Reported measurements

[experimental] Ge (majority carrier, lightly doped, 300 K): electron mobility = 3640 cm²/(V s)
[experimental] Si (low doping, 300 K): electron mobility = 1350 cm²/(V s)
[experimental] GaAs (F-43m, zincblende, guide value, 300 K): electron mobility = 8500 cm²/(V s)
[experimental] AlP (F-43m, zincblende, 300 K): electron mobility = 80 cm²/(V s)
[experimental] SnO2 (film, 3e+20 carriers per cm³, F-doped, spray pyrolysis, 298 K): electron mobility = 16 cm²/(V s)
[experimental] GaSb (film, n-type, lightly Te-doped, MBE layer on GaAs, highest value, Hall, 300 K): electron mobility = 7600 cm²/(V s)
[experimental] TlSbS2: electron mobility = 13.2 cm²/(V s)
[experimental] Bi2Te3 (R-3m, tetradymite type, maximum reported value): electron mobility = 1140 cm²/(V s)
[experimental] SnO2 (film, 3.1e+20 carriers per cm³, Sb-doped, 500 nm film on Pyrex glass, Hall): electron mobility = 6 cm²/(V s)
[experimental] CdSnAs2 (I-42d, chalcopyrite, maximum versus temperature, 500 K): electron mobility = 25000 cm²/(V s)
[experimental] ZnO (film, approximate, crystalline film deposited at room temperature, Hall): electron mobility = 17 cm²/(V s)
[experimental] In2O3 (film, 8.8e+19 carriers per cm³, 3 at.% Mo-doped, spray pyrolysis, as deposited, Hall): electron mobility = 34.67 cm²/(V s)